[measured] Ca5C60 (simple cubic, composition approximate, x about 5): superconducting temperature = 8.4 K
[measured] Li0.9Mo6O17 (flux-grown; sample dependent): superconducting temperature = 1.9 K
[measured] TaSe3 (monoclinic): superconducting temperature = 2 K
[measured] Nb0.10Zr0.90N0.88 (Fm-3m, B1 (NaCl), onset; metal ratio nominal, N and C contents analysed): superconducting temperature = 10 K